Reported measurements

composition, source, diffusion prefactor D0 [cm²/s]
Al (for Al), lab-measured, 2.25
"SiO2 (amorphous, vitreous silica, neon-22, for Ne, 713 to 1258 K)", lab-measured, 0.000208
"Fe0.48Al0.52 (polycrystal, for Co)", lab-measured, 148
"Fe (Im-3m, α, δ, for B, 293 to 823 K)", lab-measured, 0.0023
"Al (initial alloy 0.50 at% Si, for Si, 738 to 873 K)", lab-measured, 0.9
"C (graphite, for U, along c, 1673 to 2093 K)", lab-measured, 385
"Al0.1992Ni0.7495Ti0.0513 (for Ni, 1173 to 1573 K)", lab-measured, 0.055
"PbTe (for Na, 873 to 1123 K)", lab-measured, 0.17
"Pd (fcc, for H)", lab-measured, 0.0029
"AgI (β, for I, along a, 353 to 413 K)", lab-measured, 4.7e-10
"InP (for Cu, 873 to 1173 K)", lab-measured, 0.0038
"AuCd (115Cd tracer, for Cd, 603 to 893 K)", lab-measured, 0.23
"ZrN (Fm-3m, polycrystal, rock-salt, chemical diffusion, for N, 1473 to 1773 K)", lab-measured, 3.1
"Si (intrinsic doping conditions, for As)", lab-measured, 9.17
"Mg2SiO4 (olivine, for Ni, 1422 to 1507 K)", lab-measured, 1.1e-05
"Ni (chemical diffusion, 0-4 at% Mn, for Mn, 1373 to 1573 K)", lab-measured, 7.5
"Cu (for Fe, 989 to 1329 K)", lab-measured, 1
"Fe0.883Si0.117 (polycrystal, for Fe, 1073 to 1573 K)", lab-measured, 1.46
"Zr (protium, absence of trapping, for H)", lab-measured, 0.008
"Be (for Co, 1253 to 1493 K)", lab-measured, 27
"SiO2 (quartz, for Al, along c)", lab-measured, 9.5e-07
"P (for P, 295 to 316 K)", lab-measured, 3.6e+09
"Si0.55Ge0.45 (for Si, 1073 to 1378 K)", lab-measured, 1075
"Al (Fm-3m, fcc, for Mg, 668 to 850 K)", lab-measured, 0.117
"Co0.806Ni0.194 (polycrystal, contains 0.1-0.2% Mg, for Co, 1433 to 1683 K)", lab-measured, 0.99
"Fe2O3 (R-3c, hematite, intrinsic, volume diffusion, for Fe)", lab-measured, 850000
"Ge (for Ag, 983 to 1173 K)", lab-measured, 0.044
"U (Im-3m, γ, for U)", lab-measured, 0.0011
"Cu (for Fe, 1103 to 1347 K)", lab-measured, 1.4
"Sn (for In, along c, 454 to 494 K)", lab-measured, 12
"PbTe (for Pb, 583 to 1093 K)", lab-measured, 0.003
"Zr (β, chemical diffusion, for H, 1033 to 1283 K)", lab-measured, 0.00532